Experimental results

composition	unit cell (measured)
SrZn5 (orthorhombic, Pmcn setting)	a = 5.32 Å, b = 6.72 Å, c = 13.15 Å